Values from experiment

Q: What thermal conductivity has been measured for AlN (ceramic, spark plasma sintered with 2 wt% Sm2O3 additive)?
A: 120 W/(m K).

Q: What thermal conductivity has been measured for Ni (polycrystal, fcc, 99.97% min purity commercial nickel, 366 K)?
A: 79 W/(m K).

Task: give the experimental result for MgO (cubic, 500 K).
Answer: thermal conductivity 32 W/(m K)

Q: What thermal conductivity has been measured for Ni (polycrystal, hot isostatically pressed powder)?
A: 90 W/(m K).